Reported measurements

## CuI (F-43m, zincblende)
Measured results
Debye temperature: 181 K

## RbBr (Fm-3m, rock salt, elastic)
Measured results
Debye temperature: 128 K

## Au (from specific heat at half the Dulong-Petit value, calorimetric)
Measured results
Debye temperature: 170 K

## W (limit at 0 K, calorimetric)
Measured results
Debye temperature: 378 K

## KBr (from T^3 law near 0 K, calorimetric)
Measured results
Debye temperature: 174 K

## Ba8Ni3.4Si42.6 (clathrate type-I, calorimetric)
Measured results
Debye temperature: 430 K

## Co (from T^3 range at low temperature, calorimetric)
Measured results
Debye temperature: 445 K

## Ge (fit where heat capacity is half the Dulong-Petit value, calorimetric)
Measured results
Debye temperature: 360 K

## CdTe (zero temperature limit, calorimetric)
Measured results
Debye temperature: 160 K

## Si (effective value at T near half the Debye temperature, calorimetric)
Measured results
Debye temperature: 630 K

## Mg3Cd (from liquid-helium-range heat capacity, calorimetric)
Measured results
Debye temperature: 290 K

## Zr (from measurements near half the Debye temperature)
Measured results
Debye temperature: 240 K